Measured properties

Na2ZrSi2O7 (P-1, parakeldyshite, measured specific gravity) by measurement -> density 3.4 g/cm³
Pb9Sb22S42 (zinkenite) by measurement -> density 5.2 g/cm³